Measured properties

When Nb0.6Mo0.4 (Im-3m, bcc, calorimetric) is measured, the Debye temperature is 371 K. Researchers measured ZnAs2 (P21/c, monoclinic) and found that its Debye temperature is 234 K.